Experiment gives BN (polycrystal, hexagonal, compression-annealed pyrolytic, 2.18 g/cm3, 2 deg mosaic spread, in the basal plane, 298 K) a thermal conductivity of 3.9 W/(cm K).

Experiment gives Y2O3 (ceramic, corrected to zero porosity, 366.5 K) a thermal conductivity of 0.14 W/(cm K).

Experiments find that ZrO2 has a thermal conductivity of 0.021 W/(cm K).

Experiments find that NH4ClO4 (polycrystal, solid, pressed powder, 2.3% porosity, 473.2 K) has a thermal conductivity of 0.004 W/(cm K).